{"formula": "PdTl2Se2 (Pbam, orthorhombic, for Pd-Se)", "source": "experimental", "bond length [Å]": 2.483}